formula & method & heat capacity [J/(mol K)] \\
\hline
USi2 (ceramic, sintered, 323 K) & experiment & 73.8 \\
Ta (Im-3m, bcc, 293 K) & experiment & 25 \\
Ag (approximate value, 293 K) & experiment & 25.1 \\
CsI (Pm-3m, B2, 298 K) & experiment & 51.87 \\
Al (273 K) & experiment & 23.79 \\
HgI2 (red, 273 K) & experiment & 76.8 \\
Mo (bcc, 293 K) & experiment & 24.9 \\
Si (Fd-3m, diamond, labelled c_v, 300 K) & experiment & 20 \\
PbCO3 (Pnma, cerussite, 289 to 320 K) & experiment & 88.5 \\
Fe (mean over 0-100 C, 273 to 373 K) & experiment & 26.2 \\
Tb (α, 298 K) & experiment & 28.9 \\
Dy (298 K) & experiment & 26.8 \\